The bandgap of LaGa2 is 0 eV, as it is metallic. LaPtBN is a metallic conductor, and has no bandgap.